composition & method & formation enthalpy [kJ/mol] \\
\hline
MgNH4PO4(H2O)6 (298 K) & experiment & -3680.1 \\